SiC (ceramic, hot pressed, 298 K) | measured | Young's modulus 440 GPa
Mg2Al4Si5O18 (cordierite) | measured | Young's modulus 147 GPa
Nb | measured | Young's modulus 99 GPa
Bi2Te3 (R-3m, film, rhombohedral, c-axis textured, deposited at 300 °C, 54 nm crystallites) | measured | Young's modulus 62.5 GPa
Al2O3 (ceramic, extrapolated to zero porosity) | measured | Young's modulus 402 GPa
Y3Ga5O12 (Ia-3d, garnet, average from measured elastic constants) | measured | Young's modulus 235 GPa
TiBe12 (I4/mmm, D2b) | measured | Young's modulus 282 GPa
Al2O3 (ceramic, nominal 99.5% Al2O3, specific gravity 3.89, 298 K) | measured | Young's modulus 372 GPa
Fe80P13C7 (amorphous) | measured | Young's modulus 124 GPa
Y0.214Zr0.786O1.893 (cubic, 20 wt% Y2O3) | measured | Young's modulus 233 GPa
Ni (Fm-3m, fcc, average modulus) | measured | Young's modulus 207 GPa
Al (polycrystal, quasistatic, commercial heat-exchanger material, 575 K) | measured | Young's modulus 59 GPa
Si3N4 (ceramic, sintered, typical value, 293 K) | measured | Young's modulus 248 GPa
Al (99.5% purity) | measured | Young's modulus 70.6 GPa
Pb (fcc) | measured | Young's modulus 15.69 GPa
BeO (P63mc, bromellite, isotropic average) | measured | Young's modulus 395 GPa